Measured properties

When CaH2 (298 K) is measured, the formation enthalpy is -177 kJ/mol.

Researchers measured Li2SO4 (P21/c, α, monoclinic, 298.15 K) and found that its formation enthalpy is -1436.4 kJ/mol.

Researchers measured SnTe (Fm-3m, B1, 298 K) and found that its formation enthalpy is -61.3 kJ/mol.

Researchers measured Fe3C (298 K) and found that its formation enthalpy is 25.02 kJ/mol.

Researchers measured BaF2 (298 K) and found that its formation enthalpy is -1207.1 kJ/mol.

When NiBr2(H2O)3 (298 K) is measured, the formation enthalpy is -1146.4 kJ/mol.

Researchers measured Mg7Si8O22(OH)2 (Pnma, anthophyllite, 298 K) and found that its formation enthalpy is -12086 kJ/mol.

Researchers measured InAs (298 K) and found that its formation enthalpy is -56.8 kJ/mol.

When BeO (P63mc, wurtzite, 298 K) is measured, the formation enthalpy is -598.7 kJ/mol.

Researchers measured TbI3 and found that its formation enthalpy is -598 kJ/mol.

Researchers measured CoO (cubic, 298.15 K) and found that its formation enthalpy is -237.9 kJ/mol.

Researchers measured MgSiO3 (enstatite (orthorhombic), 298.15 K) and found that its formation enthalpy is -1546.8 kJ/mol.

Researchers measured MnO2 (nonstoichiometric compound, 298 K) and found that its formation enthalpy is -520.1 kJ/mol.

When VC (cubic, 298 K) is measured, the formation enthalpy is -100.8 kJ/mol.

When FeS2 (Pnnm, marcasite, 298.15 K) is measured, the formation enthalpy is -154.3 kJ/mol.

When GaBr3 (298 K) is measured, the formation enthalpy is -367 kJ/mol.